Values from experiment

Experiments find that NiAl ((100) face, 500 g load, long axis of indenter along <100>, along <100>) has a Knoop hardness of 276 kgf/mm².